Values from experiment

## Al2TiO5 (powder, pseudobrookite, Bbmm setting)
Measured results
unit cell: a = 9.44 Å, b = 9.65 Å, c = 3.59 Å

## Cd3(Cr(CN)6)2(H2O)6 (powder)
Measured results
unit cell: a = 10.95 Å

## KScO2 (R-3m, powder, α-NaFeO2 type)
Measured results
unit cell: a = 3.22 Å, c = 18.3 Å

## Cr46Fe54 (σ)
Measured results
unit cell: a = 8.8 Å, c = 4.54 Å